Laboratory data

compound	melting point (experimental) [°C]
S (β monoclinic)	115
K2MnCl4 (incongruent)	452
H2 (solid, para-hydrogen)	-259.27
Be2B	1520
La2S3	1950
Na2B4O7 (commercial anhydrous borax reagent)	742
SF6	-50.5
Tl2GeS3 (congruent)	490